Reported measurements

composition & method & refractive index \\
\hline
TiO2 (I41/amd, at 589 nm, anatase, least principal value) & experiment & 2.493 \\
K2Cr2O7 (single index listed) & experiment & 1.738 \\